Measured properties

## CaSO4(H2O)0.5 (α, 298 K)
Measured results
standard entropy: 131 J/(mol K)

## AlO(OH) (Pnma, diaspore, 298 K)
Measured results
standard entropy: 35 J/(mol K)

## Ce (298 K)
Measured results
standard entropy: 72 J/(mol K)

## Fe3O4 (Fd-3m, magnetite, 298.15 K)
Measured results
standard entropy: 146 J/(mol K)

## FeCl2 (R-3m, 298 K)
Measured results
standard entropy: 118 J/(mol K)

## Ag (298 K)
Measured results
standard entropy: 43 J/(mol K)

## Ag2S (monoclinic, 298 K)
Measured results
standard entropy: 144 J/(mol K)

## LiF (298 K)
Measured results
standard entropy: 36 J/(mol K)

## Ag2ZnGeS4 (from equilibrium with GeS, GeS2 and ZnS, extrapolated from about 500 K, 298.15 K)
Measured results
standard entropy: 336 J/(mol K)

## Nb (bcc, 298 K)
Measured results
standard entropy: 36 J/(mol K)

## P (white, 298.15 K)
Measured results
standard entropy: 41 J/(mol K)

## AlPO4(H2O)2 (orthorhombic, 298.15 K)
Measured results
standard entropy: 134 J/(mol K)

## Cu2S (chalcocite, 298 K)
Measured results
standard entropy: 121 J/(mol K)

## NaNO3 (trigonal, 298 K)
Measured results
standard entropy: 117 J/(mol K)

## B (298.15 K)
Measured results
standard entropy: 5.8 J/(mol K)

## SnS2 (trigonal)
Measured results
standard entropy: 87 J/(mol K)

## MnCl2 (scacchite, 298.15 K)
Measured results
standard entropy: 118 J/(mol K)

## Sb4O6 (solid I, 298 K)
Measured results
standard entropy: 246 J/(mol K)

## ICl
Measured results
standard entropy: 103 J/(mol K)

## Nd (hexagonal, 298 K)
Measured results
standard entropy: 73 J/(mol K)

## Na2HPO4(H2O)12 (monoclinic, 298 K)
Measured results
standard entropy: 636 J/(mol K)

## Ni (298.15 K)
Measured results
standard entropy: 30 J/(mol K)

## K2SnCl6 (298 K)
Measured results
standard entropy: 366 J/(mol K)

## K2CO3 (monoclinic)
Measured results
standard entropy: 156 J/(mol K)

## Dy(OH)3 (amorphous)
Measured results
standard entropy: 151 J/(mol K)

## Na2SO4 (α, rhombic, 298 K)
Measured results
standard entropy: 149 J/(mol K)

## HgCl2 (298 K)
Measured results
standard entropy: 144 J/(mol K)

## Ni3Ti (298 K)
Measured results
standard entropy: 105 J/(mol K)

## PtI4 (298 K)
Measured results
standard entropy: 268 J/(mol K)

## Os (hexagonal, 298 K)
Measured results
standard entropy: 33 J/(mol K)

## CdSe (P63mc, wurtzite, 298 K)
Measured results
standard entropy: 83 J/(mol K)

## Al2SiO5 (kyanite, 298.15 K)
Measured results
standard entropy: 83 J/(mol K)